According to lab measurements, SiC (P63mc, 6H, k1, k2 sites, tentative assignment, for C vacancy, 150 to 320 K) has a defect level below the conduction band of 525 meV.
According to lab measurements, Ge (donor, ground state A1, for Sb) has a defect level below the conduction band of 10 meV.
According to lab measurements, CdTe (donor, Cd site, for Al) has a defect level below the conduction band of 14 meV.
According to lab measurements, Si (substitutional double donor, neutral state D0 (0/+), for Se) has a defect level below the conduction band of 307 meV.
According to lab measurements, CdTe (donor, Cd site, for In) has a defect level below the conduction band of 14 meV.
According to lab measurements, GaAs (donor, on Ga site, for Sn) has a defect level below the conduction band of 6 meV.
In the laboratory, GaAs (donor, shallowest reported, for Si, 300 K) shows a defect level below the conduction band of 5.8 meV.
According to lab measurements, Si (donor, valley-orbit split 1s(E) state, not ground state, for P) has a defect level below the conduction band of 33 meV.